Laboratory data

## LiAl11O17 (beta-alumina, for Li)
Measured results
activation energy of ionic conduction: 0.37 eV

## BaCe0.85Yb0.15O3 (oxygen-deficient, protonic conduction, for H)
Measured results
activation energy of ionic conduction: 0.54 eV

## NaAl11O17 (beta-alumina, for Na)
Measured results
activation energy of ionic conduction: 0.16 eV

## La10Si5.4Fe0.6O26.7 (P63/m, apatite, for O, 873 to 1073 K)
Measured results
activation energy of ionic conduction: 0.72 eV

## Nd6Bi2Sr2Ge6O26 (ceramic, hexagonal apatite, for O)
Measured results
activation energy of ionic conduction: 1.31 eV

## NaCl (intrinsic, high-temperature region, for Na)
Measured results
activation energy of ionic conduction: 2.05 eV

## KBr (high-temperature range, from ln(sigma) vs 1/T, 773 to 998 K)
Measured results
activation energy of ionic conduction: 1.9734 eV

## SnO2(H2O)2 (proton conduction, hydrated, for H)
Measured results
activation energy of ionic conduction: 0.2 eV

## KI (Fm-3m, NaCl structure, 723 to 948 K)
Measured results
activation energy of ionic conduction: 1.62 eV

## CeO1.9 (fluorite, Arrhenius energy for anion transport, for O, 873 to 1373 K)
Measured results
activation energy of ionic conduction: 0.25 eV

## Li2CO3 (for Li)
Measured results
activation energy of ionic conduction: 0.77 eV

## RbAl11O17 (β-alumina, for Rb)
Measured results
activation energy of ionic conduction: 0.39 eV

## Ce0.8Sm0.15Sr0.04Ba0.01O1.875 (ceramic, total conductivity in air, oxygen content nominal, for O, 873 to 1173 K)
Measured results
activation energy of ionic conduction: 0.76 eV

## Ce0.82Sm0.16Sr0.02O1.9 (ceramic, total conductivity, for O)
Measured results
activation energy of ionic conduction: 0.66 eV

## Ag2Hg0.25S0.5I1.5 (for Ag)
Measured results
activation energy of ionic conduction: 0.12 eV

## KN3 (powder, pressed powder, 313 to 433 K)
Measured results
activation energy of ionic conduction: 1.36 eV

## LiZr2(PO4)3 (β, above the β' to β transition, for Li)
Measured results
activation energy of ionic conduction: 0.28 eV

## LiCl (extrinsic, low-temperature range, 303 to 623 K)
Measured results
activation energy of ionic conduction: 0.59 eV

## KAl11O17 (P63/mmc, beta alumina, ion-exchanged beta alumina, for K)
Measured results
activation energy of ionic conduction: 0.28 eV

## La0.63Li0.10TiO3 (low temperature region, non-Arrhenius conductor, for Li)
Measured results
activation energy of ionic conduction: 0.36 eV

## Na4Co5.63Al0.91(AsO4)6 (for Na, 673 to 823 K)
Measured results
activation energy of ionic conduction: 0.56 eV

## KCl (Fm-3m, NaCl structure, 643 to 1013 K)
Measured results
activation energy of ionic conduction: 2.05 eV

## Ca0.75Y0.25F2.25 (minimum versus composition, x about 0.25, for F)
Measured results
activation energy of ionic conduction: 0.75 eV

## (ZrO2)0.905(Y2O3)0.095 (film, cubic, above 650 C, textured film 60 nm to 2 um thick on MgO, in-plane, for O)
Measured results
activation energy of ionic conduction: 1 eV

## CuI (α, for Cu, 675 to 875 K)
Measured results
activation energy of ionic conduction: 0.1982 eV

## Li0.25Cu1.75S (polycrystal, depends on grain size, 413 to 513 K)
Measured results
activation energy of ionic conduction: 0.39 eV

## La0.9Sr0.1Ga0.8Mg0.2O3 (perovskite, for O)
Measured results
activation energy of ionic conduction: 1.07 eV

## Na2CuP2O7 (for Na)
Measured results
activation energy of ionic conduction: 0.89 eV

## NaBr (from fit of sigma T, 723 to 973 K)
Measured results
activation energy of ionic conduction: 1.68 eV

## Sr0.7Y0.3F2.3 (cubic, nanocrystalline, ball-milled, from conductivity times T, for F)
Measured results
activation energy of ionic conduction: 0.67 eV

## KF (673 to 773 K)
Measured results
activation energy of ionic conduction: 1.02 eV

## NaCl (doped with Ca2+)
Measured results
activation energy of ionic conduction: 1 eV